Values from experiment

formula	activation energy of diffusion (lab-measured) [eV]
LiAgSO4 (bcc, high-temperature phase, for Li)	0.52
ZnO (chemical interdiffusion, annealed in Zn vapor, for Zn, 1053 to 1373 K)	1.7
InSb (approximate, for Ag)	0.25
Al2O3 (α, attributed to extrinsic control by Si impurity, for O)	8.15